{"formula": "Si (singly negative charge state (VV-), n-type epitaxial, ion-implanted, for divacancy)", "source": "lab-measured", "defect level below the conduction band [eV]": 0.41}